| formula | optical gap [eV], experimental |
|---|---|
| AlSb (near-intrinsic, 300 K) | 1.6 |
| La0.8Ca0.2Cr0.78Co0.1Fe0.12O3 (direct, (αhν)^2 plot, UV-vis absorption) | 2.13 |
| InSb (1e+19 carriers per cm³, degenerate n-type, Burstein-shifted absorption edge, optical absorption edge) | 0.5 |
| AgCl (indirect-exciton absorption threshold, with phonon emission, optical absorption, 4.2 K) | 3.26 |